composition, source, Debye temperature [K]
"In (Debye fit to heat capacity where Cv is about half the Dulong-Petit value, calorimetric)", experimental, 129
"C (Fd-3m, diamond)", experimental, 2230